Measured properties

Task: give the experimental result for Cd3As2 (I41cd, α, tetragonal).
Answer: temperature slope of the gap -0.33 meV/K

Task: give the experimental result for SnTe (8e+20 carriers per cm³, p-type, degenerate, tunnelling).
Answer: temperature slope of the gap -0.2 meV/K

Q: What temperature slope of the gap has been measured for PbSe (approximate, common value for PbS group)?
A: 0.4 meV/K.

Q: What temperature slope of the gap has been measured for ZnSe?
A: -0.48 meV/K.

Q: What temperature slope of the gap has been measured for Si (linear region near 300 K)?
A: -0.24 meV/K.

Q: What temperature slope of the gap has been measured for CuInSe2 (absorption, 150 to 300 K)?
A: -0.14 meV/K.

Q: What temperature slope of the gap has been measured for SiC?
A: -0.3 meV/K.

Q: What temperature slope of the gap has been measured for BiTeBr (direct gap, above 100 K)?
A: -0.29 meV/K.

Q: What temperature slope of the gap has been measured for Sb2S3 (absorption edge at ln alpha = 5, below 289 K, optical absorption edge)?
A: -0.7 meV/K.

Task: give the experimental result for GaAs (gap at the Γ point).
Answer: temperature slope of the gap -0.4 meV/K

Task: give the experimental result for CuInSe2 (77 to 300 K).
Answer: temperature slope of the gap -0.3 meV/K

Task: give the experimental result for CdTe (F-43m, zincblende).
Answer: temperature slope of the gap -0.4 meV/K